CaF2 (at 23000 nm, fluorite, residual-ray band) | measured | reflectance 55.3 %
Ag8SbTe2S3 (at 640 nm, benleonardite, R1, polished section, As-bearing natural sample) | measured | reflectance 31.6 %